{"formula": "AgONC (silver fulminate, 298 K)", "source": "lab-measured", "formation enthalpy [kcal/mol]": 43}
{"formula": "CsH (Fm-3m, rock-salt)", "source": "lab-measured", "formation enthalpy [kcal/mol]": -14}
{"formula": "Fe2O3 (291 K)", "source": "lab-measured", "formation enthalpy [kcal/mol]": -198}
{"formula": "SrO (Fm-3m, rock salt)", "source": "lab-measured", "formation enthalpy [kcal/mol]": -141}
{"formula": "Cu4Cl2(OH)6 (atacamite)", "source": "lab-measured", "formation enthalpy [kcal/mol]": -396}
{"formula": "Na2SO3 (291 K)", "source": "lab-measured", "formation enthalpy [kcal/mol]": -261}
{"formula": "CrN (γ)", "source": "lab-measured", "formation enthalpy [kcal/mol]": -29}
{"formula": "Na2CrO4 (298 K)", "source": "lab-measured", "formation enthalpy [kcal/mol]": -318}
{"formula": "(NH4)3Sc(SO4)3 (298 K)", "source": "lab-measured", "formation enthalpy [kcal/mol]": -870}
{"formula": "Li2O2 (298 K)", "source": "lab-measured", "formation enthalpy [kcal/mol]": -152}
{"formula": "PbClOH (laurionite)", "source": "lab-measured", "formation enthalpy [kcal/mol]": -110}
{"formula": "PrO1.83 (298 K)", "source": "lab-measured", "formation enthalpy [kcal/mol]": -228}
{"formula": "HgCl2 (HgCl2 type, 298 K)", "source": "lab-measured", "formation enthalpy [kcal/mol]": -55}
{"formula": "BaO (298 K)", "source": "lab-measured", "formation enthalpy [kcal/mol]": -126}
{"formula": "CaSiO3 (pseudowollastonite, 298 K)", "source": "lab-measured", "formation enthalpy [kcal/mol]": -377}
{"formula": "NaHSO4(H2O) (298 K)", "source": "lab-measured", "formation enthalpy [kcal/mol]": -339}
{"formula": "AlPO4(H2O)2 (variscite)", "source": "lab-measured", "formation enthalpy [kcal/mol]": -562}
{"formula": "HgO (291 K)", "source": "lab-measured", "formation enthalpy [kcal/mol]": -22}
{"formula": "SnBr2 (298 K)", "source": "lab-measured", "formation enthalpy [kcal/mol]": -58}
{"formula": "TiB (298 K)", "source": "lab-measured", "formation enthalpy [kcal/mol]": -38}
{"formula": "SrSiO3 (298 K)", "source": "lab-measured", "formation enthalpy [kcal/mol]": -390}
{"formula": "PbBr2", "source": "lab-measured", "formation enthalpy [kcal/mol]": -67}
{"formula": "Bi2Te3 (298 K)", "source": "lab-measured", "formation enthalpy [kcal/mol]": -18}
{"formula": "CrO3 (298 K)", "source": "lab-measured", "formation enthalpy [kcal/mol]": -138}